compound	reflectance (measured) [%]
Au (yellow light)	85.1
Ag4MnSb2S6 (P21/c, at 640 nm, samsonite, R1, lower value of anisotropic polished section)	26.7
Ag2Te (at 650 nm, hessite, monoclinic)	39
Cu (film, at 400 nm, fresh vacuum-deposited surface)	47.5
Pb22Sb26S61 (at 470 nm, launayite, R1, polished section)	42.6
Ag (at 2000 nm)	97
NiAs2 (Pnnm, at 400 nm, rammelsbergite, R1, polished section)	53.1
Ag (at 420 nm, 298 K)	93.9
Ni3S2 (at 650 nm, heazlewoodite)	56.5
Al (film, at 1000 nm, evaporated)	93.2
Mn (at 413 nm)	52.8
TlBr (at 52000 nm, residual-ray band)	9.6